Laboratory data

[measured] ReCl3: density = 4.9 g/cm³
[measured] Cu5FeS4 (bornite): density = 5.1 g/cm³
[measured] Eu2O3: density = 7.4 g/cm³
[measured] Cs2NaGdBr6 (elpasolite, Ce-doped): density = 4.2 g/cm³